Task: give the experimental result for Ni (for Co, 1173 to 1523 K).
Answer: activation energy of diffusion 68 kcal/mol

Q: What activation energy of diffusion has been measured for Ti (Im-3m, β (bcc), high-temperature range of non-Arrhenius data, single-process fit, for Fe, 1673 to 1923 K)?
A: 38 kcal/mol.

Task: give the experimental result for Ni (polycrystal, for Ni, 1423 to 1673 K).
Answer: activation energy of diffusion 70 kcal/mol

Q: What activation energy of diffusion has been measured for Fe (Fm-3m, polycrystal, γ, for P, 1223 to 1473 K)?
A: 44 kcal/mol.